Measured properties

formula & method & refractive index \\
\hline
SrTiO3 (at 589 nm, cubic) & experiment & 2.412 \\
Na2Si2O5 (P21/c, at 589 nm, natrosilite (β), greatest principal value) & experiment & 1.521 \\
Pd2Si (at 590.4 nm, hexagonal, along c) & experiment & 2.451 \\
La2O3 (film, at 550 nm, wavelength approximate) & experiment & 1.9 \\
ZnCO3 (at 589 nm, smithsonite, in the basal plane) & experiment & 1.85 \\
(NH4)2UO2(NO3)4(H2O)2 (at 589 nm, least principal value) & experiment & 1.498 \\
PbO (at 589 nm, litharge, along c) & experiment & 2.535 \\
Rb2SeO4 (at 656 nm, orthorhombic, greatest principal value) & experiment & 1.5554 \\
MnO(OH) (at 589 nm, manganite) & experiment & 2.2 \\
GaN (long-wavelength limit, n infinity) & experiment & 2.3 \\
MgAl2(PO4)2(OH)2(H2O)8 (P-1, at 589 nm, gordonite, middle principal value) & experiment & 1.543 \\
SnS (at 1000 nm, along a, 298 K) & experiment & 4.2 \\
K2MnF5 (at 620 nm, middle principal value) & experiment & 1.435 \\
InSb (at 5300 nm) & experiment & 4 \\
NiSeO4(H2O)6 (at 589 nm, tetragonal, single value listed) & experiment & 1.5393 \\
KBe2BO3F2 (R32, at 589.3 nm, in the basal plane) & experiment & 1.472 \\